Reported measurements

| formula | hole mobility [cm²/(V s)], experimental |
|---|---|
| Si (undoped, low field, 298 K) | 470 |
| Ge (diamond, approximate, Hall, 300 K) | 2400 |